Laboratory data

Si (microwave substrate, resistivity 10^3 ohm cm) | experimental | static permittivity 11.7
ZnO (constant stress, in the basal plane) | experimental | static permittivity 8.1
KI (Fm-3m, NaCl structure, 300 K) | experimental | static permittivity 5.11
BeO (ceramic, at 1 MHz, ceramic of density 2.80 g/cm3) | experimental | static permittivity 6.5
Ba2HoNbO6 (ceramic, microwave frequency) | experimental | static permittivity 38
Al2O3 (ceramic, 99.5% Al2O3 ceramic, at 1 kHz) | experimental | static permittivity 9.8
Nd2O3 | experimental | static permittivity 14.3
Al2O3 (sapphire, at 10 GHz, along c, 25 K) | experimental | static permittivity 11.6